In the laboratory, Mn(PO4)(H2O) (serrabrancaite) shows a unit cell of a = 6.914 Å, b = 7.468 Å, c = 7.364 Å.
In the laboratory, Ba(BrO3)2(H2O) shows a unit cell of a = 9.071 Å, b = 7.896 Å, c = 9.634 Å.
In the laboratory, NiAs (NiAs type) shows a unit cell of a = 3.6 Å, c = 5.01 Å.
According to lab measurements, Cu4Sn7S16 (trigonal) has a unit cell of c = 36.01 Å.
According to lab measurements, MgSc (Pm-3m, CsCl type, in two-phase alloy with 31.7 at.% Sc) has a unit cell of a = 3.594 Å.
According to lab measurements, Na0.3CrS2(H2O) (schöllhornite) has a unit cell of a = 3.32 Å, c = 26.6 Å.
According to lab measurements, (NH4)3FeF6 (J2_1 or related) has a unit cell of a = 9.12 Å.
In the laboratory, Ga3Cl7 shows a unit cell of a = 11.818 Å, b = 8.897 Å, c = 10.575 Å.
In the laboratory, Nb3B4 (Ta3B4 type) shows a unit cell of a = 3.3 Å.
In the laboratory, AgBiS2 (Fm-3m, powder, rock-salt type, high-temperature modification, formed by heating matildite to 204-239 C) shows a unit cell of a = 5.64 Å.
In the laboratory, Ca3SiO5 (R3m, powder, R, hexagonal axes, 1373 K) shows a unit cell of a = 7.15 Å, c = 25.56 Å.
According to lab measurements, Bi4Ge3O12 (I-43d) has a unit cell of a = 10.513 Å.
In the laboratory, Mg0.25Mn0.75Fe2O4 (quenched from 1400 C) shows a unit cell of a = 8.485 Å.
In the laboratory, Mg2(OH)B2O4(OH) (szaibelyite) shows a unit cell of a = 12.577 Å, b = 10.393 Å, c = 3.139 Å.
In the laboratory, Ni (Fm-3m, fcc) shows a unit cell of a = 3.54 Å.
According to lab measurements, K11(AlO2)11(SiO2)11(H2O)16 (zeolite F (Linde), tetragonal) has a unit cell of a = 10.4 Å, c = 13.9 Å.
According to lab measurements, YbC2 (I4/mmm, α, tetragonal CaC2 type) has a unit cell of a = 3.638 Å, c = 6.112 Å.
In the laboratory, Ca2Al2SiO7 (P-421m, powder, gehlenite) shows a unit cell of a = 7.686 Å, c = 5.065 Å.
In the laboratory, IrAs2 (arsenopyrite, 298 K) shows a unit cell of a = 6.06 Å.
In the laboratory, Ag2FePbTe4 (orthorhombic) shows a unit cell of a = 8.196 Å, b = 6.992 Å, c = 6.172 Å.
According to lab measurements, Ag2HgSnS4 (wurtzite-stannite) has a unit cell of c = 6.71 Å.
In the laboratory, KAuSe (orthorhombic) shows a unit cell of a = 6.494 Å, b = 8.107 Å, c = 6.672 Å.
According to lab measurements, Y6Ge2.5S14 (hexagonal, Dy6Ge2.5S14 type) has a unit cell of a = 9.73 Å, c = 5.82 Å.
According to lab measurements, YBa2Cu3O6 has a unit cell of c = 11.85 Å.
According to lab measurements, ErBa2Cu3O7 (orthorhombic 1-2-3) has a unit cell of a = 3.815 Å, b = 3.885 Å, c = 11.659 Å.
In the laboratory, PuFe2 (Fd-3m, MgCu2 type) shows a unit cell of a = 7.179 Å.
In the laboratory, TiN (Fm-3m, film, NaCl type, normal to film, 7.9 GPa compressive residual stress) shows a unit cell of a = 4.255 Å.
According to lab measurements, BeSO4(H2O)4 (I-4c2, tetragonal) has a unit cell of a = 7.99 Å, c = 10.69 Å.
According to lab measurements, KMnF4 (monoclinic, 298 K) has a unit cell of a = 7.699 Å.
In the laboratory, KNbO3 (P4mm, powder, tetragonal perovskite) shows a unit cell of a = 3.996 Å, c = 4.063 Å.
According to lab measurements, Ir2SnSe5 (powder, monoclinic) has a unit cell of a = 7.658 Å, b = 7.51 Å, c = 12.497 Å.
In the laboratory, U4O9 (β, fluorite subcell; true cell edge is 4 times this, 338 K) shows a unit cell of a = 5.438 Å.